SiO2 (amorphous, at 1 kHz, high-hydroxyl low-alkali silica, 298 K) | measured | static permittivity 3.95
SiO2 (α-quartz, along c, 298 K) | measured | static permittivity 4.6
TiO2 (P42/mnm, rutile, along c, 298 K) | measured | static permittivity 180
FeCO3 (siderite, long-wave electrical value, along c) | measured | static permittivity 6.9
Al2O3 (ceramic, at 48-62 Hz, >99% purity, zero open porosity) | measured | static permittivity 9
MgCr2O4 (Fd-3m, spinel) | measured | static permittivity 10
CsCl (low temperature) | measured | static permittivity 6.75
NiNb2O6 (5-500 kHz, along b, 298 K) | measured | static permittivity 23.8